compound, source, density [g/cm³]
Fe2O3 (haematite), experimental, 5.2
"Fe2(SO4)3(H2O)11 (P-1, quenstedtite)", experimental, 2.1
Na2HPO4(H2O)7 (given as specific gravity), experimental, 1.7
"Zn2Fe(CN)6 (powder, 298 K)", experimental, 1.9
Cd(ClO3)2(H2O)2 (291 K), experimental, 2.3
"TiO1.20 (cubic, macroscopic density, quenched from 1000 C, vacancy-containing, 298 K)", experimental, 4.8
"SiO2 (P3221, quartz, directly measured density)", experimental, 2.7
"Na (solid at melting point, 370.95 K)", experimental, 0.95
BaF2 (frankdicksonite), experimental, 4.9
"HgS (cinnabar, natural mineral)", experimental, 8.1
PbU4O13(H2O)4 (fourmarierite), experimental, 5.7
"YbCl2 (Pbca, SrI2 type, 298 K)", experimental, 5.3